Measured properties

Task: give the experimental result for CaMg(AsO4)F (tilasite, measured specific gravity).
Answer: density 3.77 g/cm³